{"formula": "SrTiO3 (synthetic, specific gravity)", "source": "lab-measured", "density [g/cm³]": 5.1}
{"formula": "AgInSe2 (I-42d, chalcopyrite)", "source": "lab-measured", "density [g/cm³]": 5.8}
{"formula": "MgAl2O4 (Fd-3m, spinel, X-ray density, 298 K)", "source": "lab-measured", "density [g/cm³]": 3.6}
{"formula": "SnSe (273 K)", "source": "lab-measured", "density [g/cm³]": 6.2}